Values from experiment

HfC (approximate value) by measurement -> work function 3.3 eV
Zn (film, freshly evaporated film, 298 K) by measurement -> work function 4.2 eV
Th by measurement -> work function 3.4 eV
Mo2N (film, metal gate) by measurement -> work function 5.3 eV